Experiments find that Si (one value listed for both Si and polysilicon) has a heat capacity of 19.7 J/(mol K).

Experiment gives Zr (standard conditions) a heat capacity of 25.4 J/(mol K).

Experiment gives TaC0.88 (ordered, ordered carbon vacancies, 300 K) a heat capacity of 35.92 J/(mol K).

Experiment gives Rh a heat capacity of 25 J/(mol K).

Experiments find that FeBr3 (R-3, 298 K) has a heat capacity of 96.9 J/(mol K).

Experiments find that Al2O3 (R-3c, corundum, 300 K) has a heat capacity of 79.45 J/(mol K).

Experiments find that GeTe (298.15 K) has a heat capacity of 51.9 J/(mol K).

Experiment gives ZnSe (F-43m, sphalerite) a heat capacity of 49 J/(mol K).

Experiments find that ZrO2 (ceramic, approximate, 298 K) has a heat capacity of 55.5 J/(mol K).

Experiments find that NH4Al(SO4)2(H2O)12 (298 K) has a heat capacity of 683 J/(mol K).

Experiment gives Nb a heat capacity of 24.99 J/(mol K).

Experiments find that KAlSi2.2O6.4(H2O)1.89 (merlinoite, 298.15 K) has a heat capacity of 292 J/(mol K).